Sc (hexagonal close-packed, 273 K) | lab-measured | heat capacity 25.5 J/(mol K)
As (gray, 298 K) | lab-measured | heat capacity 24.7 J/(mol K)
NaCl (mean over 0-100 °C, 273 to 373 K) | lab-measured | heat capacity 53.8 J/(mol K)
KReO4 (I41/a, 298 K) | lab-measured | heat capacity 122.6 J/(mol K)
CaAl2Si3O10(H2O)3 (scolecite, 298.15 K) | lab-measured | heat capacity 382.81 J/(mol K)
Se (trigonal, 298.15 K) | lab-measured | heat capacity 25.09 J/(mol K)
Al (273 to 373 K) | lab-measured | heat capacity 24.55 J/(mol K)
KSCN | lab-measured | heat capacity 89 J/(mol K)
K (Im-3m, A2 (bcc), 298 K) | lab-measured | heat capacity 29.51 J/(mol K)
Pt (298.15 K) | lab-measured | heat capacity 25.86 J/(mol K)
Au (Fm-3m, fcc) | lab-measured | heat capacity 26.31 J/(mol K)
Hf (P63/mmc, hcp, 298.15 K) | lab-measured | heat capacity 25.74 J/(mol K)
V3Si (298.15 K) | lab-measured | heat capacity 90.8 J/(mol K)
PbS (galena, 298 K) | lab-measured | heat capacity 49.49 J/(mol K)
Al2SiO5 (andalusite, 298 K) | lab-measured | heat capacity 122.7 J/(mol K)
LiCl (Fm-3m, rock-salt, 298 K) | lab-measured | heat capacity 51 J/(mol K)
Se (295 to 335 K) | lab-measured | heat capacity 25.6 J/(mol K)
CaF2 (Fm-3m) | lab-measured | heat capacity 71.16 J/(mol K)
BeO (273 K) | lab-measured | heat capacity 23 J/(mol K)
Hf (hexagonal, 298 K) | lab-measured | heat capacity 26.2 J/(mol K)
Mn7SiO12 (braunite, 298 K) | lab-measured | heat capacity 380.79 J/(mol K)
Li (323 K) | lab-measured | heat capacity 24.5 J/(mol K)
Sb2O3 (298 K) | lab-measured | heat capacity 101.34 J/(mol K)
YAl3(BO3)4 (R32, 298 K) | lab-measured | heat capacity 274 J/(mol K)
Mn3O4 (298 K) | lab-measured | heat capacity 139.7 J/(mol K)
Ag (average value) | lab-measured | heat capacity 25.9 J/(mol K)
Al2S3 (α (hexagonal), 298.15 K) | lab-measured | heat capacity 105.06 J/(mol K)
CdSnAs2 | lab-measured | heat capacity 97.6 J/(mol K)
Pt | lab-measured | heat capacity 26.94 J/(mol K)
MgF2 (298 K) | lab-measured | heat capacity 61.6 J/(mol K)
NbC (298 K) | lab-measured | heat capacity 36.23 J/(mol K)
Zn (hcp, 298 K) | lab-measured | heat capacity 25.2 J/(mol K)